Laboratory data

Experiments find that BN (ceramic, hexagonal, hot-pressed, perpendicular to pressing direction, 773 K) has a thermal conductivity of 28 W/(m K).

Experiments find that AlN (ceramic, typical recommended value, 773 K) has a thermal conductivity of 110 W/(m K).

Experiments find that Si0.7Ge0.3 (n-type, doped thermoelectric alloy, 600 K) has a thermal conductivity of 4.2 W/(m K).

Experiments find that Al2O3 (ceramic, at least 99% pure) has a thermal conductivity of 30 W/(m K).

Experiment gives AlN (ceramic, sintered with 8% YF3, yttrium aluminate second phase) a thermal conductivity of 181 W/(m K).

Experiments find that PbTe (2e+18 carriers per cm³, p-type, 273 K) has a thermal conductivity of 2.4 W/(m K).

Experiments find that Ba8Ga16Ge30 (Pm-3n, Type I clathrate, Czochralski-grown ingot, n-type, 900 K) has a thermal conductivity of 1.2 W/(m K).

Experiment gives SiC (ceramic, commercial material, 293 K) a thermal conductivity of 84 W/(m K).

Experiment gives BeO (P63mc, ceramic, wurtzite, 99.5% purity, 373 K) a thermal conductivity of 180 W/(m K).

Experiments find that Pb (approximate, near room temperature, 298 K) has a thermal conductivity of 35 W/(m K).

Experiment gives MgAl2O4 (unirradiated, density 3600 kg/m3) a thermal conductivity of 10 W/(m K).

Experiment gives Al2O3 (ceramic, sintered) a thermal conductivity of 36 W/(m K).